In0.09Ga0.91Sb (film, 3.2e+15 carriers per cm³, n-type LPE layer, temperature not stated in table) | measured | electron mobility 4900 cm²/(V s)